Some typical values of the band gap are 1.42 eV for Pb₂GeSe₄, 4.9 eV for Zn₃Pb₃TeP₂O₁₄, 1.5 eV for CuLaPbS₃ and 3.49 eV for Pb₂Se₂O₇.